Values from experiment

## Nb (291 to 873 K)
Lab-measured results
linear thermal expansion coefficient: 7.64 10⁻⁶/K

## U (orthorhombic, along c, 293 K)
Lab-measured results
linear thermal expansion coefficient: 19 10⁻⁶/K